Experimental results

Task: give the experimental result for GaAs (film, 1.6e+13 carriers per cm³, undoped n-type epitaxial layer, 5 kG, Hall, 77 K).
Answer: electron mobility 190000 cm²/(V s)

Q: What electron mobility has been measured for C (Fd-3m, diamond)?
A: 2150 cm²/(V s).

Q: What electron mobility has been measured for ZnO (film, 1e+17 carriers per cm³, n-type, grown at 40 mTorr oxygen on sapphire, Hall, 300 K)?
A: 16 cm²/(V s).

Task: give the experimental result for CdGa2Se4 (I-4, n-type, rough guide value, 298 K).
Answer: electron mobility 33 cm²/(V s)

Task: give the experimental result for InP (n-type, Si-implanted layer, 1.8e17 cm-3 Si, annealed, Fe-doped substrate, lowest-Fe ingot, Hall, 77 K).
Answer: electron mobility 3600 cm²/(V s)

Task: give the experimental result for ZnSe (5.6e+16 carriers per cm³, n-type).
Answer: electron mobility 300 cm²/(V s)

Q: What electron mobility has been measured for CdIn2S4 (4.8e+17 carriers per cm³, grown with S excess, Hall, 125 K)?
A: 100 cm²/(V s).

Q: What electron mobility has been measured for CdTe (purest material, drift, 300 K)?
A: 1000 cm²/(V s).